Experimental results

compound, source, unit cell
"Ti (P63/mmc, hcp (A3))", measured, "a = 2.95 Å, c = 4.7 Å"
Ca2CuO3, measured, "a = 12.239 Å, b = 3.779 Å, c = 3.259 Å"
"MgS (cubic, 298 K)", measured, a = 5.2 Å
"Mg2Sn (Fm-3m, antifluorite)", measured, a = 6.75 Å
TiFe2 (hexagonal), measured, "a = 4.78 Å, c = 7.806 Å"
"NaAlSi2O6(H2O) (analcime, orthorhombic Ibca)", measured, "a = 13.73 Å, b = 13.71 Å, c = 13.74 Å"
Cs2PuF6 (hexagonal), measured, "a = 7.185 Å, c = 4.11 Å"
"Li2BeF4 (R-3, H1_3 type)", measured, "a = 13.19 Å, c = 8.87 Å"
Co(IO3)2(H2O)2, measured, "a = 6.7 Å, b = 10.98 Å, c = 4.923 Å"
"Cd0.6Zn0.4S (film, hexagonal, nanocrystalline, about 2 nm crystallites, single broad peak, along c)", measured, c = 6.484 Å
"CrCl2 (distorted TiO2 (rutile) type, 298 K)", measured, "a = 6.638 Å, b = 5.984 Å, c = 3.476 Å"
NaCaBeSi2O6F (leucophanite), measured, "a = 7.39 Å, b = 7.39 Å, c = 9.98 Å"